Experimental results

Experiment gives Mn9Zn6Sb2Si4O28 (P-1, at 589 nm, yeatmanite, middle principal value) a refractive index of 1.895.
Experiment gives CaAl4O7 (at 589 nm, monoclinic, least principal value) a refractive index of 1.617.
Experiment gives CdSe (300 K) a refractive index of 2.9.
Experiment gives MgFe2(PO4)2(OH)2(H2O)8 (P-1, at 589 nm, ushkovite, middle principal value) a refractive index of 1.637.
Experiments find that Ca3Al2Si3O12 (at 589 nm, grossularite) has a refractive index of 1.736.
Experiment gives K2Pt(NO2)4Cl2 (isomer with Cl trans to NO2, least principal value) a refractive index of 1.724.
Experiments find that Al2O3 (film, antireflection coating) has a refractive index of 1.7.
Experiment gives Zn2(AsO4)(OH)(H2O) (at 589 nm, legrandite, middle principal value) a refractive index of 1.69.
Experiment gives SiO2 (at 589 nm, low-temperature quartz, in the basal plane) a refractive index of 1.544.
Experiment gives BeAl2O4 (Pnma, at 589 nm, chrysoberyl, alexandrite variety, Cr-bearing, middle principal value) a refractive index of 1.748.
Experiment gives Na (at 589.3 nm, 298 K) a refractive index of 0.044.
Experiments find that Ca(IO3)2(H2O)6 (at 530 nm, along c, 298 K) has a refractive index of 1.688.
Experiment gives Na2Cr2O7(H2O)2 (at 589 nm, anisotropic crystal) a refractive index of 1.6994.
Experiment gives KCl (at 632 nm, 298 K) a refractive index of 1.5.
Experiment gives V2O5(H2O)3 (at 589 nm, navajoite, monoclinic, single value) a refractive index of 2.02.
Experiments find that NaI (at 410 nm, Tl-doped, at emission maximum) has a refractive index of 1.85.
Experiments find that Ni (at 400 nm, 298 K) has a refractive index of 1.5892.
Experiments find that Ca2Co(AsO4)2(H2O)2 (at 589 nm, β-roselite, least principal value) has a refractive index of 1.723.
Experiment gives Ba6Ti2Nb8O30 (at 589.3 nm, tetragonal tungsten bronze, in the basal plane) a refractive index of 2.332.
Experiments find that Ca2SiO4 (at 589 nm, α', least principal value) has a refractive index of 1.713.
Experiments find that Ge3N4 (film, sputtered film, middle of transparent range) has a refractive index of 2.11.
Experiment gives W (at 633 nm) a refractive index of 3.65.
Experiment gives Ni3(AsO4)2(H2O)8 (at 589 nm, annabergite, middle principal value) a refractive index of 1.658.
Experiment gives CdS (at 630 nm, hexagonal 6mm, in the basal plane) a refractive index of 2.46.